Values from experiment

formula & method & formation enthalpy [kJ/mol] \\
\hline
NbN (298 K) & experiment & -237 \\
Tl2O (298 K) & experiment & -179 \\
MgSO4(H2O)4 (298 K) & experiment & -2500 \\
Na4V2O7 (298 K) & experiment & -3040 \\
H4P2O7 (298 K) & experiment & -2240 \\
UO2Cl2(H2O)3 (Pnma, 298.15 K) & experiment & -2170 \\
FeF2 (tetragonal) & experiment & -661 \\
KBrO4 (298 K) & experiment & -288 \\
Na0.74K0.26AlSi2.20O6.40(H2O)2.39 (merlinoite, 298.15 K) & experiment & -3900 \\
Cs2NbCl6 & experiment & -1660 \\
FeB (298 K) & experiment & -71 \\
Li2O (cubic, 298 K) & experiment & -598 \\
Ag2S (α, orthorhombic, 298 K) & experiment & -32 \\
AgNO3 (298 K) & experiment & -123 \\
Ag2S (argentite, 298 K) & experiment & -29 \\
SrSO4 (celestite) & experiment & -1460 \\
AlP (F-43m, zinc blende, 298 K) & experiment & -167 \\
AgSnSe2 (saturated solid solution based on AgSnSe2, extrapolated from 210-310 C, 298 K) & experiment & -125 \\
Al4La (β′) & experiment & -176 \\
K2SnCl6 (298 K) & experiment & -1520 \\
H3BO3 (triclinic, 298 K) & experiment & -1090 \\
CoS (P63/mmc, NiAs type, 298 K) & experiment & -92 \\
Zn3Sb2 (298 K) & experiment & -30 \\
OsS2 (cubic, 298 K) & experiment & -147 \\